| composition | Grüneisen parameter, lab-measured |
|---|---|
| Ge (high-temperature value) | 0.76 |
| MnO (Fm-3m, rock salt, 296 K) | 1.498 |